Laboratory data

By experiment, one obtains for Pd (fcc, 293 K) a shear modulus of 50 GPa.